{"formula": "GaAs (substrate doping not reported, for Sn)", "source": "experimental", "diffusion prefactor D0 [cm²/s]": 0.0006}
{"formula": "Fe (Im-3m, α, δ, for S, 1023 to 1724 K)", "source": "experimental", "diffusion prefactor D0 [cm²/s]": 1.35}
{"formula": "Co0.195Mn0.203Ni0.6 (polycrystal, for Co, 1293 to 1393 K)", "source": "experimental", "diffusion prefactor D0 [cm²/s]": 0.86}
{"formula": "CdS (for Cu, 673 to 973 K)", "source": "experimental", "diffusion prefactor D0 [cm²/s]": 0.0015}
{"formula": "NbC (carbide layer grown on Nb-1Zr alloy, for C, 1478 to 2089 K)", "source": "experimental", "diffusion prefactor D0 [cm²/s]": 0.102}
{"formula": "Ge (intrinsic diffusion, for P)", "source": "experimental", "diffusion prefactor D0 [cm²/s]": 9.1}
{"formula": "Ag (for Sb, 741 to 1215 K)", "source": "experimental", "diffusion prefactor D0 [cm²/s]": 0.17}
{"formula": "Co (ferromagnetic, 808 C to Curie point, for Zn)", "source": "experimental", "diffusion prefactor D0 [cm²/s]": 0.12}
{"formula": "NiCr2O4 (for Fe)", "source": "experimental", "diffusion prefactor D0 [cm²/s]": 0.00135}
{"formula": "KCl (doped with 61 ppm SrCl2, for K, 799 to 948 K)", "source": "experimental", "diffusion prefactor D0 [cm²/s]": 1.84e-05}
{"formula": "Fe (for H)", "source": "experimental", "diffusion prefactor D0 [cm²/s]": 0.01}
{"formula": "PbSe (1e+18 carriers per cm³, for Zn)", "source": "experimental", "diffusion prefactor D0 [cm²/s]": 37}